| Material | Eg (eV) |
|---|---|
| ZnIn2S4 (hexagonal) | 2.29 |
| ZnSnP2 (chalcopyrite) | 1.66 |
| zinc tin arsenide (ZnSnAs2) | 0.7 |
| SrZnSnS4 | 2.83 |